Reported measurements

Experiments find that K3Fe(CN)6 (relative to iron metal, for Fe, 298 K) has an isomer shift of -0.124 mm/s.

Experiments find that Fe3O4 (magnetite, relative to alpha-Fe; sextet with 46.0 T field, for Fe, 300 K) has an isomer shift of 0.68 mm/s.

Experiments find that Mg0.13Fe7.60Si1.87Al0.16O10(OH)9.05 (cronstedtite, relative to soft iron; second Fe(III) doublet, broad (width 1.06 mm/s), possible electron hopping, for Fe, 298 K) has an isomer shift of 0.53 mm/s.

Experiment gives FeS2 (Pa-3, pyrite, relative to alpha-Fe, mineral in coal, for Fe, 298 K) an isomer shift of 0.27 mm/s.

Experiment gives SnTe3O8 (against Cu(I) source at 80 K, for Te, 80 K) an isomer shift of 0.69 mm/s.

Experiment gives EuCoO3 (against 151Sm(SmF3) source, for Eu, 77.4 K) an isomer shift of 0.81 mm/s.

Experiment gives K2OsO2(OH)4 (69.6 keV line of 189Os, relative to 189Ir metal source, for Os) an isomer shift of -0.009 mm/s.

Experiments find that FeCl2 (relative to iron metal at 290 K, for Fe, 77 K) has an isomer shift of 1.2 mm/s.

Experiments find that SrFe6Cr6O19 (4f1 site, relative to Rh, paramagnetic, for Fe, 870 K) has an isomer shift of -0.03 mm/s.

Experiment gives Fe4N (film, γ', relative to pure iron; 21.5 T sextet, for Fe, 298 K) an isomer shift of 0.31 mm/s.

Experiment gives FeS2 (Pa-3, pyrite, relative to alpha-Fe, natural sample, for Fe, 110 K) an isomer shift of 0.31 mm/s.

Experiments find that YbB6 (against TmAl2, 170Yb, for Yb, 4.2 K) has an isomer shift of -0.263 mm/s.

Experiment gives FeN0.105 (austenite (fcc), vs α-Fe at RT; Fe with 1 N in first shell, m in second; ordered-structure fit, for Fe) an isomer shift of 0.1 mm/s.

Experiments find that SnTe (dilute 129I from Te decay in source, relative to ZnTe, for I) has an isomer shift of 0.43 mm/s.

Experiment gives Fe0.95C0.05 (martensite, against α-Fe; Fe without near C neighbours, for Fe) an isomer shift of 0 mm/s.

Experiments find that Fe3O4 (magnetite, relative to alpha-Fe, tetrahedral A site, for Fe, 298 K) has an isomer shift of 0.28 mm/s.

Experiment gives K3NpO2F5 (relative to NpO2, for Np, 4.2 K) an isomer shift of -46 mm/s.

Experiments find that Fe2O3 (R-3c, hematite, relative to metallic iron; natural, in claystone, 6.1 m depth, for Fe) has an isomer shift of 0.37 mm/s.

Experiment gives FeCl3 (against sodium nitroprusside, for Fe, 80 K) an isomer shift of 0.76 mm/s.

Experiment gives Fe2O3 (α, against metallic Fe, for Fe, 296 K) an isomer shift of 0.39 mm/s.

Experiment gives Fe0.702Al0.298 (DO3, mean, relative to alpha-Fe, ordered alloy, for Fe) an isomer shift of 0.134 mm/s.

Experiments find that Fe0.025WO3 (relative to Fe metal, for Fe, 300 K) has an isomer shift of 1.16 mm/s.

Experiments find that SnCl2 (relative to SnO2, for Sn) has an isomer shift of 4.15 mm/s.

Experiments find that Au (relative to 197Pt/Pt source, for Au, 4.2 K) has an isomer shift of -1.18 mm/s.

Experiment gives AuIn2 (against Pt source at 4.2 K, for Au) an isomer shift of 3.489 mm/s.

Experiments find that BaFeSi4O10 (relative to iron metal at 290 K, for Fe, 77 K) has an isomer shift of 0.87 mm/s.

Experiments find that SrFeO2.93 (relative to copper, Fe4+, for Fe, 298 K) has an isomer shift of -0.22 mm/s.

Experiments find that SnO2 (relative to β-Sn, for Sn, 77 K) has an isomer shift of -2.8 mm/s.

Experiment gives FeS2 (Pa-3, pyrite, relative to alpha-Fe; pyrite in untreated coal, for Fe) an isomer shift of 0.27 mm/s.

Experiment gives SnS (relative to alpha-Sn, for Sn) an isomer shift of 1.16 mm/s.

Experiments find that Cs2(AuBr2)(AuCl4) (powder, Au(I) site; reference stated as -1.276 mm/s shift relative to alpha-Fe, for Au, 16 K) has an isomer shift of 0.25 mm/s.

Experiment gives Tb1.156Fe4B4 (relative to α-Fe, for Fe, 300 K) an isomer shift of 0.018 mm/s.